Measured properties

LaCr2Al20 (Fd-3m, CeCr2Al20 type) by measurement -> unit cell a = 14.56 Å
Ta2Cd(P2O7)3 by measurement -> unit cell a = 13.09 Å, b = 8.37 Å, c = 15.8 Å
AgPbAsS3 (marrite, monoclinic) by measurement -> unit cell c = 6 Å
Se (R-3, rhombohedral) by measurement -> unit cell a = 11.4 Å
Cu2O by measurement -> unit cell a = 4.26 Å
In2S3 (α, cubic, similar to γ-Al2O3) by measurement -> unit cell a = 5.36 Å
LiVS2 (P-3m1, filled CdI2 type, 293 K) by measurement -> unit cell a = 3.38 Å, c = 6.14 Å
HoFeO3 by measurement -> unit cell a = 5.28 Å, b = 5.59 Å, c = 7.6 Å